Experimental results

composition & method & refractive index \\
\hline
Ca2Si2O6(H2O)3 (at 589 nm, crestmoreite, least principal value) & experiment & 1.593 \\
Mg9B2O12(H2O)8 (at 589 nm, wightmanite, middle principal value) & experiment & 1.603 \\